DyMnO3 (Pnma, orthorhombic) by measurement -> magnetic order antiferromagnetic